{"formula": "C (graphite, along c, 600 K)", "source": "experimental", "linear thermal expansion coefficient [10⁻⁶/K]": 28.5}
{"formula": "SiO2 (amorphous, film, thermally grown oxide, approximate value)", "source": "experimental", "linear thermal expansion coefficient [10⁻⁶/K]": 0.5}
{"formula": "LiIO3 (along c, 200 K)", "source": "experimental", "linear thermal expansion coefficient [10⁻⁶/K]": 40}
{"formula": "Al2O3 (R-3c, ceramic, α (corundum), 99.9% pure, 298 to 1273 K)", "source": "experimental", "linear thermal expansion coefficient [10⁻⁶/K]": 7.8}
{"formula": "Mo", "source": "experimental", "linear thermal expansion coefficient [10⁻⁶/K]": 5.9}
{"formula": "La2Mg3(NO3)12(H2O)24 (trigonal, in the basal plane, 200 K)", "source": "experimental", "linear thermal expansion coefficient [10⁻⁶/K]": 14.3}
{"formula": "U (273 to 373 K)", "source": "experimental", "linear thermal expansion coefficient [10⁻⁶/K]": 13}
{"formula": "ZrO2 (baddeleyite, 293 to 1273 K)", "source": "experimental", "linear thermal expansion coefficient [10⁻⁶/K]": 7.1}
{"formula": "CaF2 (900 K)", "source": "experimental", "linear thermal expansion coefficient [10⁻⁶/K]": 36.6}
{"formula": "ZnO (P63mc, wurtzite, along c, 700 K)", "source": "experimental", "linear thermal expansion coefficient [10⁻⁶/K]": 4.26}
{"formula": "LiNbO3 (linear term of polynomial fit, 25 C reference, along a, 298 K)", "source": "experimental", "linear thermal expansion coefficient [10⁻⁶/K]": 14.4}
{"formula": "CaF2 (listed for H--doped CaF2, 145 K)", "source": "experimental", "linear thermal expansion coefficient [10⁻⁶/K]": 12.5}
{"formula": "Fe0.9018Al0.0982 (5 wt% Al, well-annealed, provisional value, 600 K)", "source": "experimental", "linear thermal expansion coefficient [10⁻⁶/K]": 12.3}
{"formula": "Au (600 K)", "source": "experimental", "linear thermal expansion coefficient [10⁻⁶/K]": 15.5}
{"formula": "SiC (cubic, whisker)", "source": "experimental", "linear thermal expansion coefficient [10⁻⁶/K]": 4.8}
{"formula": "ZrSiO4 (zircon, mean value up to 1200 C)", "source": "experimental", "linear thermal expansion coefficient [10⁻⁶/K]": 4.6}
{"formula": "Bi (543 K)", "source": "experimental", "linear thermal expansion coefficient [10⁻⁶/K]": 13.2}
{"formula": "Y (in the basal plane, 293 K)", "source": "experimental", "linear thermal expansion coefficient [10⁻⁶/K]": 5}
{"formula": "Cr2O3 (R-3c, corundum, along a, 1343 to 1743 K)", "source": "experimental", "linear thermal expansion coefficient [10⁻⁶/K]": 9.75}
{"formula": "Al (approximate value, near room temperature)", "source": "experimental", "linear thermal expansion coefficient [10⁻⁶/K]": 22.5}
{"formula": "Zn (P63/mmc, hcp, along c, 293 to 373 K)", "source": "experimental", "linear thermal expansion coefficient [10⁻⁶/K]": 60.8}
{"formula": "Tl0.22Co4Sb12 (Im-3, skutterudite, 180 to 300 K)", "source": "experimental", "linear thermal expansion coefficient [10⁻⁶/K]": 7.4}
{"formula": "Mo5SiB2 (I4/mcm, D8_1, along c, 300 K)", "source": "experimental", "linear thermal expansion coefficient [10⁻⁶/K]": 8.6}
{"formula": "Si3N4 (amorphous, film, LPCVD film, contains 4-8 at% H)", "source": "experimental", "linear thermal expansion coefficient [10⁻⁶/K]": 1.6}